Reported measurements

Measurements on Pb4Sb6S13 (robinsonite, monoclinic) yield a density of 5.7 g/cm³.